In the laboratory, AgBr (large crystals, drift) shows an electron mobility of 60 cm²/(V s). According to lab measurements, SnO2 (film, 1.1e+20 carriers per cm³, pulsed laser deposited without oxygen) has an electron mobility of 3.78 cm²/(V s). According to lab measurements, Si (intrinsic (lattice) mobility, Hall, 298 K) has an electron mobility of 1450 cm²/(V s). In the laboratory, FeSi2 (film, β, 298 K) shows an electron mobility of 550 cm²/(V s). In the laboratory, Si (4.6e+18 carriers per cm³, n-type, As-doped, Hall, 298 K) shows an electron mobility of 147 cm²/(V s). According to lab measurements, Si (Fd-3m, diamond, low doping, 298 K) has an electron mobility of 1350 cm²/(V s). According to lab measurements, In2O3 (film, Sn-doped (ITO), sputtered, annealed in air, Hall) has an electron mobility of 46 cm²/(V s). In the laboratory, FeS2 (natural crystal, 300 K) shows an electron mobility of 100 cm²/(V s). In the laboratory, In2Se3 (lightly doped, 300 K) shows an electron mobility of 30 cm²/(V s). In the laboratory, InSb (film, 2.7e+16 carriers per cm³, film on GaAs) shows an electron mobility of 59400 cm²/(V s). In the laboratory, Si (low doping concentration, approximate) shows an electron mobility of 1500 cm²/(V s). According to lab measurements, HgI2 (300 K) has an electron mobility of 70 cm²/(V s). In the laboratory, InN (300 K) shows an electron mobility of 3100 cm²/(V s). In the laboratory, CdS0.83Te0.17 (film, n-type, co-sputtered, Hall) shows an electron mobility of 4.29 cm²/(V s). In the laboratory, BaSnO3 (Pm-3m, 8e+19 carriers per cm³, cubic perovskite, La-doped, n-type, 298 K) shows an electron mobility of 300 cm²/(V s). In the laboratory, ZnO (film, 2e+20 carriers per cm³, Al-doped, 2 wt% Al2O3 target, 320 nm thick, before damp heat) shows an electron mobility of 27 cm²/(V s).